Values from experiment

In the laboratory, Cd (in the basal plane) shows a shear modulus of 25 GPa.
According to lab measurements, Cu50Zr50 (amorphous) has a shear modulus of 29 GPa.
According to lab measurements, Al5.1Li3Cu (icosahedral quasicrystal, 298 K) has a shear modulus of 35 GPa.
According to lab measurements, NaI (Fm-3m, rock salt, Hill average of single-crystal constants, 295 K) has a shear modulus of 8.6 GPa.
In the laboratory, Al2O3 (ceramic, trigonal, polycrystal average computed from measured single-crystal data, 293 K) shows a shear modulus of 163 GPa.
According to lab measurements, CdTe (polycrystal, 298 K) has a shear modulus of 14 GPa.
According to lab measurements, Be (293 K) has a shear modulus of 140 GPa.
According to lab measurements, Ni (Fm-3m, fcc) has a shear modulus of 76 GPa.